Experimental results

- Sc2O3 (thermionic): work function (experimental) 4.04 eV
- Ni ((111) face): work function (experimental) 5.3 eV
- YB6 (film, coating on metal, extrapolated to 0 K from linear high-temperature fit): work function (experimental) 2.2 eV
- C (P63/mmc, (001) face, graphite): work function (experimental) 4.7 eV
- Cu: work function (experimental) 4.67 eV
- BN (effective thermionic, coating on W, 2000 K): work function (experimental) 4 eV
- NiSi: work function (experimental) 4.7 eV
- MoO3 (film, film on ITO, in UHV, declines with time): work function (experimental) 6 eV
- W (mean of several measurements): work function (experimental) 4.54 eV
- Pt (approximate value): work function (experimental) 5.3 eV
- Ni: work function (experimental) 5.06 eV
- BaB6 (effective Richardson value): work function (experimental) 3.5 eV
- Al0.25Ga0.75N (film, (0001) face, Si-doped n-type, Al/Ga-polarity, 20 nm strained on GaN, cleaned surface): work function (experimental) 3.2 eV
- Fe (film, evaporated in ultra-high vacuum): work function (experimental) 4.58 eV
- ThC2 (Richardson constant about 550 A/cm2K2): work function (experimental) 3.5 eV
- Cu (Fm-3m, A1 (fcc)): work function (experimental) 4.36 eV